Measured properties

Mg3V6O13 (at 589 nm, least principal value) | measured | refractive index 1.99